Laboratory data

composition & method & magnetic order \\
\hline
GdCo3B2 & experiment & ferrimagnetic \\
BiFeO3 (spin-modulated structure) & experiment & antiferromagnetic \\